Q: What diffusion coefficient has been measured for La2Ni0.9Fe0.1O4 (K2NiF4 type, tracer self-diffusion, oxygen-hyperstoichiometric (O4+delta), for O, 973 K)?
A: 3.3e-08 cm²/s.

Q: What diffusion coefficient has been measured for Li7Sn2 (chemical diffusion coefficient (not self-diffusion), maximum within phase's composition range, for Li, 688 K)?
A: 7.8e-05 cm²/s.

Q: What diffusion coefficient has been measured for Cu0.69Pd0.31 (partial (intrinsic) coefficient in chemical gradient, for Pd, 1313 K)?
A: 1.42e-09 cm²/s.

Task: give the experimental result for CoO (for Co, 1023 K).
Answer: diffusion coefficient 9.2e-11 cm²/s

Q: What diffusion coefficient has been measured for Zn0.19Ni0.43Cu0.38 (fcc, main ternary interdiffusion coefficient, Cu solvent-fixed frame, for Zn, 1048 K)?
A: 5.1e-11 cm²/s.

Q: What diffusion coefficient has been measured for CdTe (slow (substitutional) component, Cd-saturated, for Li, 300 K)?
A: 2e-14 cm²/s.

Q: What diffusion coefficient has been measured for Ag2S (β, for Ag, 452 K)?
A: 3.8e-07 cm²/s.

Task: give the experimental result for Ce0.75Zr0.25O2 (bulk, loaded with 5 wt% Ni, for O, 973 K).
Answer: diffusion coefficient 1.3e-14 cm²/s

Task: give the experimental result for Pb (2 at% Mg, for Mg, 523 K).
Answer: diffusion coefficient 8.6e-10 cm²/s

Q: What diffusion coefficient has been measured for La0.8Sr0.2Mn0.5Fe0.5O3 (perovskite, tracer D*, oxygen content 3+delta, for O, 973 K)?
A: 5e-16 cm²/s.

Q: What diffusion coefficient has been measured for La2Ni0.9Co0.1O4 (K2NiF4 type, tracer self-diffusion, oxygen-hyperstoichiometric (O4+delta), for O, 998 K)?
A: 2.5e-08 cm²/s.

Task: give the experimental result for Fe0.63Al0.37 (for H, 298 K).
Answer: diffusion coefficient 5.57e-06 cm²/s

Task: give the experimental result for CuI (γ, for Ag, 527 K).
Answer: diffusion coefficient 7e-09 cm²/s

Task: give the experimental result for Fe (α, dilute solid solution, for Cu, 1073 K).
Answer: diffusion coefficient 1.1e-12 cm²/s

Q: What diffusion coefficient has been measured for Sn (I41/amd, β, for Sn, along a, 470.2 K)?
A: 6.01e-11 cm²/s.

Task: give the experimental result for Fe (austenite, 2 at% C, for C, 1121 K).
Answer: diffusion coefficient 3.6e-08 cm²/s

Q: What diffusion coefficient has been measured for Si (for Si, 1111 K)?
A: 1.5e-19 cm²/s.

Task: give the experimental result for Si (some tabulated values extrapolated from lower temperatures, for Fe, 1473 K).
Answer: diffusion coefficient 6.6e-06 cm²/s

Q: What diffusion coefficient has been measured for Al (for Cu, 673 K)?
A: 2e-11 cm²/s.

Task: give the experimental result for Ca3Co4O9 (misfit layered, oxygen-excess composition O9+delta, for O, 973 K).
Answer: diffusion coefficient 2.7e-10 cm²/s

Task: give the experimental result for Ni0.51Al0.49 (Pm-3m, B2, for Co, 1423 K).
Answer: diffusion coefficient 1e-11 cm²/s

Q: What diffusion coefficient has been measured for Co0.49Al0.51 (Pm-3m, B2, for Co, 1523 K)?
A: 3.4e-10 cm²/s.

Task: give the experimental result for SiO2 (amorphous, film, for Ga, 1373 K).
Answer: diffusion coefficient 5.3e-11 cm²/s

Q: What diffusion coefficient has been measured for Fe0.5Al0.5 (for H, 298 K)?
A: 2.26e-06 cm²/s.